Measured properties

When Y2O3 (film, at 550 nm, electron beam evaporated, substrate at 250 C, amorphous/crystalline) is measured, the refractive index is 1.9. When K4Pu(SO4)4(H2O)2 (at 589 nm, greatest principal value) is measured, the refractive index is 1.6. When K(UO2)(AsO4)(H2O)3 (P4/ncc, at 589 nm, abernathyite, along c) is measured, the refractive index is 1.6. When ZnO (powder, average over orientations) is measured, the refractive index is 2. Researchers measured SiO2 (amorphous, at 3e+07 nm, fused quartz) and found that its refractive index is 1.9. Researchers measured NaCa5Al10Si3P5O36(H3O2)6(H2O)8 (at 589 nm, viseite) and found that its refractive index is 1.5. When AlAs (at 1600 nm) is measured, the refractive index is 2.9. When SiO2 (at 794.8 nm, quartz, relative to air, in the basal plane, 288 K) is measured, the refractive index is 1.5. When PbF2 (film, at 550 nm, evaporated layer) is measured, the refractive index is 1.8. Researchers measured FeCO3 (at 589 nm, siderite, in the basal plane) and found that its refractive index is 1.9. When CsIn(SO4)2(H2O)12 (at 589 nm) is measured, the refractive index is 1.5. Researchers measured Ba3La(NbO4)3 (at 589 nm, least principal value) and found that its refractive index is 2.1. When Si3N4 (amorphous, film, at 1239.5 nm, 298 K) is measured, the refractive index is 2. When CaZnAsO4(OH) (at 589 nm, austinite, greatest principal value) is measured, the refractive index is 1.8. When SiO2 (amorphous, at 213.9 nm, fused silica, 300 K) is measured, the refractive index is 1.5. When NaNO2 (at 589 nm, middle principal value) is measured, the refractive index is 1.4. Researchers measured InAs (at 488 nm, 298 K) and found that its refractive index is 4.2. When Ta2O5 (alpha, wavelength not clearly stated, least principal value) is measured, the refractive index is 2.2. When Be3Al2(SiO3)6 (at 589 nm) is measured, the refractive index is 1.6. Researchers measured KFeSi3O8 (at 589 nm, iron-sanidine, greatest principal value) and found that its refractive index is 1.6. Researchers measured SiC (P63mc, 4H) and found that its refractive index is 2.6. Researchers measured BaSO4 (at 589 nm, rhombic, greatest principal value) and found that its refractive index is 1.6. Researchers measured VNb2O7 (at 671 nm, least principal value) and found that its refractive index is 2.2. Researchers measured Fe3(PO4)2(H2O)8 (at 589 nm, middle principal value) and found that its refractive index is 1.6.